## MnAl (P4/mmm, film, L1_0, without Co substitution)
Lab-measured results
saturation magnetisation: 0.704 T